{"formula": "Cr2O3 (R-3c, corundum)", "source": "lab-measured", "work function [eV]": 5.8}
{"formula": "W ((112) face, Richardson plot, extrapolated to 0 K)", "source": "lab-measured", "work function [eV]": 4.65}
{"formula": "W ((321) face, annealed tip)", "source": "lab-measured", "work function [eV]": 4.56}
{"formula": "Ba (polycrystal)", "source": "lab-measured", "work function [eV]": 2.66}
{"formula": "Cu (approximate value)", "source": "lab-measured", "work function [eV]": 4.6}
{"formula": "Si (intrinsic)", "source": "lab-measured", "work function [eV]": 4.6}
{"formula": "CuSbS2 (surface cleaned in vacuo, thermally treated)", "source": "lab-measured", "work function [eV]": 4.73}
{"formula": "Co ((0001) face)", "source": "lab-measured", "work function [eV]": 5.2}
{"formula": "Re ((1011) face)", "source": "lab-measured", "work function [eV]": 5.37}
{"formula": "W (bcc)", "source": "lab-measured", "work function [eV]": 4.53}
{"formula": "ZrB2 (extrapolated to 0 K; increases linearly with temperature)", "source": "lab-measured", "work function [eV]": 3.67}
{"formula": "Ag (Fm-3m, fcc (A1))", "source": "lab-measured", "work function [eV]": 4.63}
{"formula": "ZnTe", "source": "lab-measured", "work function [eV]": 5.43}
{"formula": "Mo", "source": "lab-measured", "work function [eV]": 4.27}
{"formula": "Y (zero-temperature intercept of linear fit in T)", "source": "lab-measured", "work function [eV]": 2.95}
{"formula": "HoB6", "source": "lab-measured", "work function [eV]": 3.42}